Ga2Te3 (cubic, 298 K) by measurement -> density 5.57 g/cm³
WO2 (δ, theoretical (fully dense) density) by measurement -> density 10.82 g/cm³
CaCO3 (aragonite, 298 K) by measurement -> density 2.93 g/cm³
TiO2 (P42/mnm, rutile, specific gravity) by measurement -> density 4.249 g/cm³
Li3NiMnCoO6 (layered) by measurement -> density 4.7 g/cm³
Cu (Fm-3m, fcc, solid at melting point, 1356 K) by measurement -> density 8.32 g/cm³
ZnSe (CVD material) by measurement -> density 5.27 g/cm³
Na22K(SO4)9(CO3)2Cl (hanksite, specific gravity) by measurement -> density 2.56 g/cm³
SrSO4 (celestine) by measurement -> density 3.98 g/cm³
NaN3 (298 K) by measurement -> density 1.8475 g/cm³
Mg2Al4Si3O10(OH)8 (sudoite, calculated from X-ray cell) by measurement -> density 2.65 g/cm³
Cu(ReO4)2(H2O)4 by measurement -> density 3.73 g/cm³